Q: What diffusion coefficient has been measured for Al0.43Ni0.085Fe0.485 (bcc, main ternary interdiffusion coefficient, Fe solvent-fixed frame, for Ni, 1277 K)?
A: 2.5e-11 cm²/s.

Task: give the experimental result for Ti (for C, 1009 K).
Answer: diffusion coefficient 2e-09 cm²/s

Q: What diffusion coefficient has been measured for La1.9Sr0.1NiO4 (K2NiF4 type, tracer self-diffusion, oxygen-hyperstoichiometric (O4+delta), for O, 973 K)?
A: 1e-08 cm²/s.

Task: give the experimental result for Mg (chemical diffusion, 0.01 at.% Pu, for Pu, 748 K).
Answer: diffusion coefficient 2.5e-10 cm²/s

Task: give the experimental result for Cr0.09Ti0.91 (β, intrinsic diffusion coefficient, for Ti, 1258 K).
Answer: diffusion coefficient 2.8e-09 cm²/s

Q: What diffusion coefficient has been measured for V0.375Zr0.075Ti0.55 (main ternary interdiffusion coefficient, Ti solvent-fixed frame, for Zr, 1073 K)?
A: 2.3e-11 cm²/s.

Task: give the experimental result for Ba2Co9O14 (ceramic, tracer D*, tentative, fitted far from surface only, for O, 921 K).
Answer: diffusion coefficient 2.5e-12 cm²/s

Q: What diffusion coefficient has been measured for Pr (α, for Au, along c, 1013 K)?
A: 4.4e-06 cm²/s.

Task: give the experimental result for CoO (polycrystal, tracer diffusion, 90-95% dense, for Co, 1783 K).
Answer: diffusion coefficient 1.06e-07 cm²/s

Task: give the experimental result for Ti0.91Cr0.09 (β, partial diffusion coefficient, for Cr, 1258 K).
Answer: diffusion coefficient 3.7e-09 cm²/s

Task: give the experimental result for Pt (13.9 at% Cu initial concentration, for Cu, 1486 K).
Answer: diffusion coefficient 1.4e-10 cm²/s

Q: What diffusion coefficient has been measured for MoO3 (film, CVD at 200 C, precursor/O2 ratio 1/20, as deposited, for Li)?
A: 1.5e-13 cm²/s.

Task: give the experimental result for PbSe (for Ni, 973 K).
Answer: diffusion coefficient 1e-10 cm²/s

Task: give the experimental result for AgCl (impurity diffusion from CuCl, for Cu, 511 K).
Answer: diffusion coefficient 2.4e-07 cm²/s

Task: give the experimental result for Pd0.18Au0.22Ag0.6 (partial (direct) coefficient in ternary alloy, Ag as dependent component, for Pd, 1048 K).
Answer: diffusion coefficient 4.6e-12 cm²/s

Q: What diffusion coefficient has been measured for Cu (for Zn, 878 K)?
A: 1.6e-12 cm²/s.

Q: What diffusion coefficient has been measured for Mg1.8Fe0.2SiO4 (olivine, for Mg, 1673 K)?
A: 3.8e-11 cm²/s.

Q: What diffusion coefficient has been measured for CoO (chemical diffusion coefficient, Cr-doped x=1.04e-3, in air, for Co, 1373 K)?
A: 2.24e-06 cm²/s.

Q: What diffusion coefficient has been measured for AlAs (approximate value, for Zn, 830 K)?
A: 9e-11 cm²/s.

Task: give the experimental result for Pb (polycrystal, for Bi, 595.9 K).
Answer: diffusion coefficient 1.01e-09 cm²/s

Q: What diffusion coefficient has been measured for SiO2 (amorphous, literature values vary by orders of magnitude with concentration and ambient, for Sb, 1473 K)?
A: 1.5e-14 cm²/s.

Q: What diffusion coefficient has been measured for Si (total Fe, for Fe, 703 K)?
A: 1.7e-08 cm²/s.

Task: give the experimental result for SiO2 (amorphous, film, low B2O3 vapour pressure, for B, 1473 K).
Answer: diffusion coefficient 3.2e-16 cm²/s

Task: give the experimental result for Cu (for Zn, 1023 K).
Answer: diffusion coefficient 6.1e-11 cm²/s